| compound | heat of adsorption [kJ/mol], experimental |
|---|---|
| ZrO2 (powder, linear CO on Lewis sites, 2183 cm-1 band, for CO) | 28 |
| W (film, initial heat, for O2, 300 K) | 815 |
| Pt ((111) face, initial desorption energy, strongest binding state, for CO) | 124 |
| Ti (polycrystal, zero coverage limit, for CO, 298 K) | 640 |
| Pd ((110) face, desorption energy at coverage 0.1, assumed prefactor 1e13 /s, for Xe, 100 K) | 41.4 |
| Pt (for O2) | 272 |
| Fe (chemisorption enthalpy, for CO) | 192 |
| Ag ((111) face, molecular, initial, for H2) | 2.6 |
| Pd (film, zero coverage, film with defects and steps, for H2) | 113 |
| Ni ((110) face, desorption energy, beta2 state, for H) | 45 |
| Pt ((110) face, unreconstructed (1x1) surface, extrapolated to zero coverage, for CO, 300 K) | 220 |
| Ti (given as desorption energy, for O2) | 1040 |